Experimental results

Measurements on GaSb (F-43m, sphalerite, 298 K) yield a zone-centre TO phonon of 224 cm⁻¹.
Measurements on CsCl yield a zone-centre TO phonon of 100.9 cm⁻¹.
By experiment, one obtains for KCl (Fm-3m, NaCl structure, 298 K) a zone-centre TO phonon of 143 cm⁻¹.
Measurements on MgO (derived from assignment of two-phonon Raman spectrum) yield a zone-centre TO phonon of 398 cm⁻¹.
Measurements on ZnO (E1) yield a zone-centre TO phonon of 410 cm⁻¹.
By experiment, one obtains for ZnO (P63mc, wurtzite, E1) a zone-centre TO phonon of 426 cm⁻¹.
By experiment, one obtains for CdS (wurtzite, E1, 77 K) a zone-centre TO phonon of 242.6 cm⁻¹.
By experiment, one obtains for Ge (Fd-3m, diamond, Raman phonon energy, 300 K) a zone-centre TO phonon of 298 cm⁻¹.
By experiment, one obtains for ZnSe (cubic, 298 K) a zone-centre TO phonon of 213 cm⁻¹.
Measurements on EuO (Fm-3m) yield a zone-centre TO phonon of 182 cm⁻¹.
By experiment, one obtains for NaF (Fm-3m, film, NaCl structure, 298 K) a zone-centre TO phonon of 246.5 cm⁻¹.
By experiment, one obtains for Mg2Sn a zone-centre TO phonon of 189 cm⁻¹.
Measurements on RbCl (film, 298 K) yield a zone-centre TO phonon of 116.5 cm⁻¹.
By experiment, one obtains for GaN (P63mc, wurtzite, E1, 300 K) a zone-centre TO phonon of 558 cm⁻¹.
By experiment, one obtains for In0.53Ga0.47As (F-43m, zincblende, GaAs-type mode, 298 K) a zone-centre TO phonon of 254 cm⁻¹.
Measurements on NaCl (300 K) yield a zone-centre TO phonon of 163.4 cm⁻¹.
By experiment, one obtains for GaAs a zone-centre TO phonon of 266 cm⁻¹.
By experiment, one obtains for InP (F-43m, zincblende, 300 K) a zone-centre TO phonon of 304.5 cm⁻¹.
Measurements on ZnO (P63mc, film, wurtzite, E1, single-layer nanocrystalline film) yield a zone-centre TO phonon of 413.1 cm⁻¹.
By experiment, one obtains for CuBr (F-43m, zinc blende, 190 K) a zone-centre TO phonon of 121 cm⁻¹.
By experiment, one obtains for Hg0.91Mn0.09Te (5.5 K) a zone-centre TO phonon of 118 cm⁻¹.
By experiment, one obtains for C (Fd-3m, film, diamond, nanocrystalline film) a zone-centre TO phonon of 1332 cm⁻¹.
By experiment, one obtains for Si (Raman phonon, uncertainty 0.013 eV) a zone-centre TO phonon of 508 cm⁻¹.
Measurements on CsCl (Pm-3m, CsCl type) yield a zone-centre TO phonon of 100 cm⁻¹.